According to lab measurements, Ba26B12Si5N27 (orthorhombic) has a unit cell of a = 17.694 Å, b = 34.144 Å, c = 10.041 Å.